{"formula": "RbTiOPO4 (orthorhombic, r13)", "source": "measured", "Pockels coefficient [pm/V]": 11}
{"formula": "Ba2NaNb5O15 (at 546 nm, effective linear coefficient r_c)", "source": "measured", "Pockels coefficient [pm/V]": 36}
{"formula": "Ba6Ti2Nb8O30 (at 632.8 nm, tetragonal tungsten bronze, r33, 298 K)", "source": "measured", "Pockels coefficient [pm/V]": 117}
{"formula": "LiNbO3 (r33)", "source": "measured", "Pockels coefficient [pm/V]": 33}
{"formula": "InP (at 1300 nm, r41)", "source": "measured", "Pockels coefficient [pm/V]": 1.3}
{"formula": "CdTe (r14)", "source": "measured", "Pockels coefficient [pm/V]": 5.6}
{"formula": "ZnO (at 633 nm, r33, clamped)", "source": "measured", "Pockels coefficient [pm/V]": 2.6}
{"formula": "LiIO3 (at 630 nm, point group 6, r13, clamped)", "source": "measured", "Pockels coefficient [pm/V]": 4.1}
{"formula": "NH4Cl (cubic, r41, 77 K)", "source": "measured", "Pockels coefficient [pm/V]": 1.5}
{"formula": "CdS (P63mc, at 589 nm, wurtzite, r51, unclamped)", "source": "measured", "Pockels coefficient [pm/V]": 3.7}
{"formula": "LiNbO3 (effective transverse coefficient r_c)", "source": "measured", "Pockels coefficient [pm/V]": 16}
{"formula": "LiNbO3 (at 633 nm, 3m, r13, unclamped (low frequency))", "source": "measured", "Pockels coefficient [pm/V]": 10}